compound	elastic constant C44 (lab-measured) [GPa]
VN (film, cubic, epitaxial single-crystal film on MgO(001), 2.6 um thick)	132
LiGaO2 (orthorhombic, point group mm2)	57